The band gap in Na₂In₂GeSe₆ amounts to about 2.47 eV.

Ge₂Zr has a band gap of 0 eV. It is a metal.